## AlN (ceramic, technical ceramic, density 3.0 g/cm3)
Experimental results
linear thermal expansion coefficient: 5 10⁻⁶/K

## La0.8Sr0.2MnO3 (oxygen content 3-delta)
Experimental results
linear thermal expansion coefficient: 13.1 10⁻⁶/K

## Cu (oxygen-free grade, 298 K)
Experimental results
linear thermal expansion coefficient: 17.5 10⁻⁶/K

## PuO2 (Fm-3m, fluorite, average lattice expansion, along a)
Experimental results
linear thermal expansion coefficient: 11.61 10⁻⁶/K

## BaBi2B4O10 (polycrystal, crystallised from stoichiometric glass, 293 to 573 K)
Experimental results
linear thermal expansion coefficient: 7.79 10⁻⁶/K

## BaZr0.9Y0.1O3 (ceramic, cubic perovskite, ambient or dry air, oxygen-deficient (3-delta), 373 to 1073 K)
Experimental results
linear thermal expansion coefficient: 7.4 10⁻⁶/K

## Mn (slope at 0 C from quadratic length fit, 273 K)
Experimental results
linear thermal expansion coefficient: 21.6 10⁻⁶/K

## Bi (in the basal plane, 10 K)
Experimental results
linear thermal expansion coefficient: 1.25 10⁻⁶/K

## Y2(WO4)3 (orthorhombic, along b, 293 to 1073 K)
Experimental results
linear thermal expansion coefficient: -3.1 10⁻⁶/K

## CaO (2400 K)
Experimental results
linear thermal expansion coefficient: 19.3 10⁻⁶/K

## NpN (linear region above magnetic ordering)
Experimental results
linear thermal expansion coefficient: 5.5 10⁻⁶/K

## ZrB2 (hexagonal)
Experimental results
linear thermal expansion coefficient: 6.83 10⁻⁶/K

## Ta (90 to 1943 K)
Experimental results
linear thermal expansion coefficient: 7.5 10⁻⁶/K

## BeO (hexagonal, along a, 300 K)
Experimental results
linear thermal expansion coefficient: 7 10⁻⁶/K

## PbWO4 (I41/a, powder, scheelite, in the basal plane, 303 K)
Experimental results
linear thermal expansion coefficient: 8.13 10⁻⁶/K

## Co0.966W0.034 (90Co-10W by weight, well-annealed, provisional value, 400 K)
Experimental results
linear thermal expansion coefficient: 12.1 10⁻⁶/K